[measured] SmAlO3 (orthorhombic perovskite, orthorhombic axes, Pbnm setting): elastic constant C66 = 94 GPa
[measured] SiC (P63mc, 6H): elastic constant C66 = 204 GPa
[measured] (NH4)2BeF4 (260 K): elastic constant C66 = 8.96 GPa
[measured] SiO2 (coesite, 298 K): elastic constant C66 = 58.8 GPa
[measured] SrCu2(BO3)2 (1.5 K): elastic constant C66 = 82 GPa
[measured] BaSO4 (barite, 378 K): elastic constant C66 = 26.95 GPa
[measured] Mg1.86Fe0.14SiO4 (olivine, 298 K): elastic constant C66 = 79 GPa
[measured] KH2PO4 (tetragonal, 298 K): elastic constant C66 = 6.24 GPa
[measured] TiAl (γ): elastic constant C66 = 81.2 GPa
[measured] CdSe (P63mc, wurtzite): elastic constant C66 = 14.5 GPa
[measured] NH4LiSO4 (II, 305.15 K): elastic constant C66 = 15.58 GPa
[measured] BeO: elastic constant C66 = 163 GPa
[measured] SiO2 (β-quartz): elastic constant C66 = 49.95 GPa
[measured] SiO2 (quartz, 298 K): elastic constant C66 = 40.6 GPa
[measured] ZrSiO4 (I41/amd, zircon, set iii of three): elastic constant C66 = 48.5 GPa
[measured] Ru (P63/mmc, hcp, 300 K): elastic constant C66 = 187.5 GPa
[measured] KH2PO4 (293 K): elastic constant C66 = 6 GPa
[measured] TeO2 (tetragonal, 298 K): elastic constant C66 = 66.14 GPa
[measured] SiO2 (α-quartz, adiabatic, constant electric field, 298 K): elastic constant C66 = 39.88 GPa
[measured] Na0.44Ca0.56Al1.56Si2.44O8 (plagioclase): elastic constant C66 = 37.6 GPa
[measured] Mg0.85Fe0.15SiO3 (orthopyroxene, orthopyroxene, 85% enstatite): elastic constant C66 = 78.5 GPa
[measured] AlN: elastic constant C66 = 131 GPa
[measured] Sn: elastic constant C66 = 23 GPa
[measured] Ga: elastic constant C66 = 40.79 GPa